formula	unit cell (experimental)
Na3.88Cs2.12U2(SiS4)2(Si2S7) (monoclinic)	a = 16.75 Å, b = 9.68 Å, c = 17 Å
GeO2 (argutite (tetragonal))	a = 4.39 Å, c = 2.85 Å
CuCeSe2 (monoclinic, P2_1/b setting, c unique)	a = 6.7 Å, b = 7.17 Å, c = 7.49 Å
BaCa(CO3)2 (barytocalcite)	a = 8.15 Å, b = 5.22 Å, c = 6.58 Å
K2ZrSi2O7 (khibinskite, natural mineral)	a = 19.22 Å, b = 14.1 Å, c = 11.1 Å
HgTe (F-43m, zincblende)	a = 6.43 Å
Au0.429Cu0.571	a = 3.83 Å
MgGeO3 (clinoenstatite type)	a = 9.6 Å, b = 8.92 Å, c = 5.16 Å
FeSb2 (marcasite type)	c = 6.53 Å
AuSCl5	a = 7.26 Å, b = 9.67 Å, c = 8.27 Å
CaSO4 (anhydrite)	a = 6.99 Å, b = 7 Å, c = 6.24 Å
Hg3S2Cl2 (γ, orthorhombic)	a = 9.09 Å